Laboratory data

Measurements on Sc (P63/mmc, α, close-packed hexagonal, along a, 297 K) yield a linear thermal expansion coefficient of 7.6 10⁻⁶/K. Measurements on VC0.72 (cubic, 298 to 1273 K) yield a linear thermal expansion coefficient of 7.45 10⁻⁶/K. Measurements on Na5YSi4O12 (along c, 298 to 773 K) yield a linear thermal expansion coefficient of 21.7 10⁻⁶/K. By experiment, one obtains for Cu0.923Sn0.077 (bronze, 13.5 wt% Sn, 293 K) a linear thermal expansion coefficient of 18.8 10⁻⁶/K.